Q: What unit cell has been measured for YNi2B2C (body-centered tetragonal)?
A: a = 3.53 Å, c = 10.57 Å.